Values from experiment

Y (0 K) | lab-measured | cohesive energy 4.5 eV per atom
B (tabulated as surface binding energy, taken equal to cohesive energy) | lab-measured | cohesive energy 5.8 eV per atom
Fe (approximate value) | lab-measured | cohesive energy 4.3 eV per atom
Si (heat of sublimation at 298 K, 298 K) | lab-measured | cohesive energy 4.7 eV per atom
Ga2Te3 | lab-measured | cohesive energy 3 eV per atom
RbF | lab-measured | cohesive energy 3.7 eV per atom